Reported measurements

## TaBr5 (orthorhombic)
Measured results
melting point: 280 °C

## ZrBe2
Measured results
melting point: 1200 °C

## NF3 (solid)
Measured results
melting point: -209.6 °C

## HgI2 (β, orthorhombic)
Measured results
melting point: 259 °C

## OsF6
Measured results
melting point: 32.1 °C

## Ir
Measured results
melting point: 2447 °C

## LiAlSi4O10 (petalite)
Measured results
melting point: 1400 °C

## LiHSO4
Measured results
melting point: 170.5 °C

## La2O3
Measured results
melting point: 2307 °C

## Sr
Measured results
melting point: 760 °C

## Bi2Te2Se (n-type)
Measured results
melting point: 585 °C

## NaF (villiaumite)
Measured results
melting point: 993 °C